Reported measurements

When CdGeAs2 is measured, the unit cell is a = 5.943 Å. Researchers measured Na6.35Ca3.65(SO4)6F1.65 (P63/m, apatite) and found that its unit cell is a = 9.436 Å, c = 6.919 Å. Researchers measured Hg0.2Pb0.8 (Fm-3m, fcc solid solution) and found that its unit cell is a = 4.87 Å. When Sm3S4 (I-43d, Th3P4 type) is measured, the unit cell is a = 8.547 Å. Researchers measured RhSb2 and found that its unit cell is b = 6.557 Å. Researchers measured W2C (hP3) and found that its unit cell is a = 2.99 Å. When Mg2Zn11 (cubic, Mg2Cu6Al5 type) is measured, the unit cell is a = 8.55 Å. Researchers measured CdGa2Te4 (I-4, thiogallate type, annealed at 600 C) and found that its unit cell is a = 6.08 Å. When EuMnO3 (orthorhombic) is measured, the unit cell is a = 5.336 Å. When YTiO3 (orthorhombic perovskite, Pnma setting) is measured, the unit cell is a = 5.689 Å, b = 7.609 Å, c = 5.335 Å. Researchers measured CdSe (300 K) and found that its unit cell is a = 4.299 Å, c = 7.015 Å. Researchers measured PbSO3 (orthorhombic) and found that its unit cell is a = 7.903 Å. When VO (Fm-3m, rock salt) is measured, the unit cell is a = 4.081 Å. When Er2CoGa8 (P4/mmm, Ho2CoGa8 type) is measured, the unit cell is a = 4.195 Å, c = 10.96 Å. When Li1.9Al10.7O17 (β''-alumina) is measured, the unit cell is a = 5.605 Å, c = 33.67 Å. When KH (fcc) is measured, the unit cell is a = 5.708 Å.